[measured] NbN0.81C0.09 (Fm-3m, B1, computed per mole of metal atoms, not per mole of all atoms, calorimetric): Debye temperature = 323 K
[measured] AgCl: Debye temperature = 183 K
[measured] KCl0.2Br0.8 (elastic): Debye temperature = 179 K
[measured] Mo (from data near half the Debye temperature, calorimetric): Debye temperature = 375 K
[measured] In (fit at T near theta/2, calorimetric): Debye temperature = 140 K
[measured] Au (Fm-3m, fcc, from specific heat between θ/2 and θ, calorimetric): Debye temperature = 185 K
[measured] Pd2Si (Bloch-Grüneisen fit, current along given direction, along a, resistivity): Debye temperature = 168 K
[measured] Cu0.841Zn0.159 (α, calorimetric): Debye temperature = 302 K
[measured] LiCl (Fm-3m, rock salt, Hill average of measured single-crystal constants, elastic, 295 K): Debye temperature = 391.5 K
[measured] Al: Debye temperature = 425 K
[measured] Ni (from the -2 moment of the phonon spectrum (Debye-Waller type)): Debye temperature = 401 K
[measured] KI (Fm-3m, NaCl type, approximate, temperature dependent): Debye temperature = 140 K
[measured] Dy (low-temperature value): Debye temperature = 186 K
[measured] ZnSiAs2 (I-42d, T to 0 K, calorimetric): Debye temperature = 346.6 K
[measured] Tl4SnTe3 (polycrystal, hot-pressed): Debye temperature = 118 K
[measured] Gd3Ga5O12 (Ia-3d, garnet, elastic): Debye temperature = 515 K
[measured] Cu (low-temperature limit, calorimetric): Debye temperature = 348 K
[measured] Ti3Ir (A15): Debye temperature = 238 K
[measured] Pd (fcc): Debye temperature = 274 K
[measured] HgPt (from two-phase Hg63Pt37 sample): Debye temperature = 206 K
[measured] Gd (α, calorimetric): Debye temperature = 152 K
[measured] CsF (Fm-3m, rocksalt, low-temperature limit, elastic): Debye temperature = 174 K
[measured] C (Fd-3m, diamond, calorimetric, 0 K): Debye temperature = 2219 K
[measured] Sc (P63/mmc, α (hcp), high purity, electrotransport refined; measured at 1-20 K, calorimetric): Debye temperature = 346.7 K
[measured] LiBr (Fm-3m, NaCl type, diffraction, 298 K): Debye temperature = 267 K
[measured] Sc (Debye fit near T = 0.3 theta, calorimetric): Debye temperature = 360 K
[measured] Ta0.60W0.40 (Im-3m, A2 (bcc), low-temperature limit, calorimetric): Debye temperature = 291 K
[measured] YBa2Cu3O7 (orthorhombic, calorimetric): Debye temperature = 410 K
[measured] RbBr (from low-temperature T^3 heat capacity, calorimetric): Debye temperature = 131 K
[measured] Na (from Bloch-Grüneisen function, resistivity): Debye temperature = 180 K
[measured] CrB2 (calorimetric): Debye temperature = 545 K
[measured] Cu (Fm-3m, fcc): Debye temperature = 330 K